formula, source, Knoop hardness [GPa]
"TiC (Fm-3m, (001) face, rocksalt, along [110], 298 K)", experimental, 26.95
"(ZrO2)0.906(Y2O3)0.094 ((100) face, cubic, 100 g load, average over indenter orientations)", experimental, 14.5
"SiC (ceramic, load 137.29 N, hot pressed, grade SiC-B)", experimental, 17.1
"CaF2 (Fm-3m, fluorite)", experimental, 1.75
"Al23O27N5 (Fd-3m, polycrystal, γ-AlON, cubic spinel structure, 200 g load)", experimental, 18.5
"Al2O3 (ceramic, cutting tool ceramic)", experimental, 16
"MgO (100 gm load, approximate average over grain sizes, 298 K)", experimental, 10.5
"CaCO3 (R-3c, calcite)", experimental, 1.3
Cr2O3 (hexagonal), experimental, 12.7
"TiB2 (polycrystal, minimum versus grain size, 14 um grains, 0.1 kg load, 298 K)", experimental, 18
"BN (cubic, HK0.1 load)", experimental, 47
SiC (typical value for abrasive), experimental, 24
GaN, experimental, 10.2
Cr3C2 (orthorhombic), experimental, 17.7
TiC, experimental, 20
"SiC (F-43m, (111) face, 3C (β), 100 g load)", experimental, 28.15
"Al2O3 (R-3c, α (corundum), approximate, varies with orientation, microstructure and purity)", experimental, 20.6
"SiC (ceramic, hot pressed 2200 C with 1.25 wt% AlN additive, mostly 6H)", experimental, 20.1
"SiC (ceramic, hot pressed)", experimental, 24.5
"BN (cubic, load 10 N)", experimental, 40
"Mo ((001) face, bcc, along [110], 298 K)", experimental, 1.65
"SiC (ceramic, 6H, 1 kgf load, sintered with 0.6 wt% B and 2 wt% C, 1.9% porosity, 96% 6H)", experimental, 20.1
"C (Fd-3m, diamond, 100 g load, average)", experimental, 78
"SiC (ceramic, 300 g load, mixed 4H/6H, powder with 3.36 wt% O, 3.15 g/cm3)", experimental, 22.14